Pd2HfIn is a metal (Eg = 0 eV).

HfMo2 is a metal, with no energy gap.